Mn2N0.86 (orthorhombic cell of magnetically ordered phase, 4.2 K) was studied experimentally, and its unit cell equals a = 4.86 Å, b = 8.41 Å, c = 4.53 Å.
Zn (P63/mmc, hcp, not marked as room temperature, probably low temperature) was studied experimentally, and its unit cell equals a = 2.65 Å, c = 4.84 Å.
As measured, (ZnS)0.895(CuInS2)0.105 (F-43m, zincblende) is found to have a unit cell of a = 5.43 Å.
As measured, CdSe (cubic cell) is found to have a unit cell of a = 6.05 Å.
As measured, Na2O(Al2O3)5.33 (R-3m, β''-alumina, formal composition, usually stabilised by small MgO or Li2O additions) is found to have a unit cell of a = 5.59 Å, c = 33.4 Å.
As measured, Hg0.088Sn0.912 (orthorhombically distorted γ) is found to have a unit cell of a = 5.56 Å, b = 3.2 Å, c = 2.99 Å.
As measured, TmNiO3 (orthorhombic) is found to have a unit cell of a = 5.15 Å, b = 5.5 Å, c = 7.38 Å.
As measured, Pt2Si (P-62m, Fe2P type) is found to have a unit cell of a = 6.44 Å, c = 3.57 Å.